Measured properties

Experiments find that GaP (zincblende, 300 K) has an electron affinity of 4 eV.